The band gap in B4C amounts to around 2.09 eV.

Th2C3 is a metal ($E_g$ = 0 eV).